Laboratory data

By experiment, one obtains for Mo0.6Re0.4 (bcc, from measured Tc with mu* = 0.13, McMillan) an electron–phonon coupling constant of 0.86.

By experiment, one obtains for Pb0.88In0.12 (film, tunnelling, 1.17 K) an electron–phonon coupling constant of 1.57.